Reported measurements

MnSO4(H2O)5 (298 K) | measured | formation enthalpy -2550 kJ/mol
PdBr2 (from solid Pd and liquid Br2, 298 K) | measured | formation enthalpy -124 kJ/mol
NiBr2 | measured | formation enthalpy -227 kJ/mol
Ag2SeO3 | measured | formation enthalpy -365 kJ/mol
Cd(OH)2 (precipitated, 298.15 K) | measured | formation enthalpy -561 kJ/mol
VB2 (298.15 K) | measured | formation enthalpy -204 kJ/mol
CuCl2 | measured | formation enthalpy -226 kJ/mol
Al2O3 (α, 298 K) | measured | formation enthalpy -1670 kJ/mol
RuS2 (298 K) | measured | formation enthalpy -218 kJ/mol
Co2SiO4 (orthorhombic, 298 K) | measured | formation enthalpy -1400 kJ/mol
NH4Br (solid, 298 K) | measured | formation enthalpy -270 kJ/mol
Cu2Se | measured | formation enthalpy -66 kJ/mol
AlCl3(H2O)6 | measured | formation enthalpy -2680 kJ/mol
CrO2 | measured | formation enthalpy -581 kJ/mol
BaS2O6(H2O)2 (C2/c, 298.15 K) | measured | formation enthalpy -2310 kJ/mol
C (diamond, 298 K) | measured | formation enthalpy 2.1 kJ/mol
InN | measured | formation enthalpy -17 kJ/mol
Nd2(SO4)3 (298 K) | measured | formation enthalpy -3970 kJ/mol
RuO2 (tetragonal, 298 K) | measured | formation enthalpy -305 kJ/mol
Na2S2O5 | measured | formation enthalpy -1480 kJ/mol
AgMg (β-brass type, 273 K) | measured | formation enthalpy -37 kJ/mol
LiBr (298 K) | measured | formation enthalpy -351 kJ/mol
CsCl (cubic, 298 K) | measured | formation enthalpy -443 kJ/mol
Mg0.17UO2.95 (α, 298.15 K) | measured | formation enthalpy -1290 kJ/mol